As measured, GdIn (congruent) is found to have a melting point of 1250 °C.
Tl4SnSe4 (congruent) was studied experimentally, and its melting point equals 435 °C.
CsCl was studied experimentally, and its melting point equals 647 °C.
As measured, PuC (face-centred cubic, incongruent, peritectic decomposition; carbon-deficient PuC1-x) is found to have a melting point of 1650 °C.
MgBr2 was studied experimentally, and its melting point equals 710 °C.
LaHg (congruent) was studied experimentally, and its melting point equals 1100 °C.
Hg(B5H8)2 was studied experimentally, and its melting point equals 78 °C.
As measured, TiC is found to have a melting point of 3061 °C.